Experimental results

formula, source, refractive index
Si (at 560 nm), measured, 4
"As2Se3 (amorphous, at 12000 nm)", measured, 2.7728
Cr (at 579 nm), measured, 2.97
"CaZnAsO4(OH) (at 589 nm, austinite, middle principal value)", measured, 1.763
"Na2ZrSiO5 (at 589 nm, middle principal value)", measured, 1.79
"Rb2CrO4 (at 589 nm, orthorhombic)", measured, 1.71
"Au (film, at 480 nm, thin film, about 31 nm thick)", measured, 1.36
"FeCl2(H2O)2 (at 589 nm, middle principal value)", measured, 1.6435